Laboratory data

formula & method & density [g/cm³] \\
\hline
KHf2(PO4)3 (X-ray density) & experiment & 4.39 \\
Nd (α, hexagonal, 293 K) & experiment & 7.01 \\
NiSO4(H2O)6 (P41212, retgersite, 298 K) & experiment & 2.076 \\
Na2Se (Fm-3m, C1) & experiment & 2.625 \\
CaWO4 (scheelite) & experiment & 5.9 \\
KFe3FeSi3O10(OH)2 (C2/m, ferriannite, 298 K) & experiment & 3.454 \\
AgBr (Fm-3m) & experiment & 6.478 \\
TlYSe2 (monoclinic) & experiment & 6.34 \\
Cu (polycrystal, pipe material, given as specific gravity, 294 K) & experiment & 8.94 \\
Pb3Cl4O(H2O) (fiedlerite, 293 K) & experiment & 5.88 \\
CsHgYSe3 (orthorhombic, calculated from X-ray cell) & experiment & 5.954 \\
K2.15Pb1.70Sb8.15Se15 (monoclinic, 298 K) & experiment & 5.683 \\
Hg3Se2Br2 & experiment & 7.598 \\
HIO3 (orthorhombic, 293 K) & experiment & 4.63 \\
K2BaSnSe4 (trigonal, calculated from X-ray cell, 153 K) & experiment & 4.142 \\
CoSi2 (cubic, theoretical density) & experiment & 4.94 \\